B | lab-measured | melting point 2074 °C
MnO (Fm-3m, rock-salt) | lab-measured | melting point 1842 °C
SO2 | lab-measured | melting point -75.2 °C
V3Si (Pm-3n, A15) | lab-measured | melting point 1973 °C
Pb5Cl(AsO4)3 (mimetite) | lab-measured | melting point 1140 °C
SiO2 (after quartz converts to high-temperature forms) | lab-measured | melting point 1713 °C
GeAsSe (incongruent) | lab-measured | melting point 617 °C
Cs2SnAs2S9 (orthorhombic) | lab-measured | melting point 350 °C
Na4P2O7 | lab-measured | melting point 998 °C
Ni (nitrogen gas thermometer scale) | lab-measured | melting point 1452.3 °C
Yb (approximate) | lab-measured | melting point 815 °C
SrBr2 | lab-measured | melting point 657 °C
Se (hexagonal-rhombohedral (grey, metallic)) | lab-measured | melting point 220.2 °C
GaBr3(POCl3) | lab-measured | melting point 115 °C
CaO | lab-measured | melting point 2930 °C
Zn(ClO3)2(H2O)4 | lab-measured | melting point 53.9 °C
Na2SO4(H2O)10 (hydrate loses water, 10 to 0) | lab-measured | melting point 32.4 °C
SiO2 (high cristobalite (α-cristobalite in source)) | lab-measured | melting point 1723 °C
Hg4GeS6 (incongruent) | lab-measured | melting point 723 °C
InPr2Te4 (incongruent, peritectic) | lab-measured | melting point 1002 °C
CeO2 (Fm-3m, fluorite) | lab-measured | melting point 2340 °C
HNO3(H2O) (Pna21) | lab-measured | melting point -37.62 °C
Tm2O3 | lab-measured | melting point 2375 °C
CaO (cubic) | lab-measured | melting point 2898 °C